Experimental results

SiO2 (amorphous, fused silica, 323 to 673 K) | experimental | linear thermal expansion coefficient 0.54 10⁻⁶/K
CdS (hexagonal, along a) | experimental | linear thermal expansion coefficient 4.6 10⁻⁶/K
La0.85Sr0.15Ga0.9Mg0.1O3 (orthorhombic, along b, 298 to 673 K) | experimental | linear thermal expansion coefficient 9.77 10⁻⁶/K
ZrVPO7 (Pa-3, ceramic, cubic 1x1x1, mean, above transition to negative expansion, 436 to 750 K) | experimental | linear thermal expansion coefficient -1.115 10⁻⁶/K